Reported measurements

| compound | elastic constant C11 [GPa], lab-measured |
|---|---|
| Mg | 58.1 |
| Ag0.948Al0.052 (294 K) | 122.88 |
| CaMoO4 | 144.7 |
| Na (cubic, adiabatic, 298 K) | 7.3 |
| Be3Al2Si6O18 (beryl) | 310 |
| W (Im-3m, bcc, 298 K) | 522.7 |
| Si (Fd-3m, diamond, p-type, 160 ohm cm, 298 K) | 164.8 |
| ZnO (zincite, 293 K) | 207 |
| LiI (cubic, 298 K) | 28.5 |
| PbTe (150 K) | 119.52 |
| Ta | 266 |
| NaBr (Fm-3m, NaCl type, 298 K) | 40.37 |
| Al2O3 (trigonal, 300 K) | 497.35 |
| MgF2 | 138 |
| LiF (Fm-3m, NaCl structure, adiabatic, extrapolated to 0 K, 0 K) | 124.6 |
| LiCsSO4 (Pcmn axis setting, 298 K) | 56.4 |